Values from experiment

In0.53Ga0.47As (F-43m, zinc-blende, for In-As, 300 K) by measurement -> bond length 2.61 Å
K4Ru2OCl10(H2O) (bridging O in M-O-M, for Ru-O) by measurement -> bond length 1.8 Å